Values from experiment

Researchers measured TiH2 (fcc) and found that its density is 3.8 g/cm³. Researchers measured N2O3 (solid, 158 K) and found that its density is 1.7 g/cm³. Researchers measured Ge0.76Sn0.24Se5 (amorphous, 293 K) and found that its density is 4.4 g/cm³. Researchers measured Pt (specific gravity 60/60 F, 289 K) and found that its density is 21 g/cm³.